Values from experiment

- Hg0.81Cd0.19Te (77 K): electronic permittivity (experimental) 12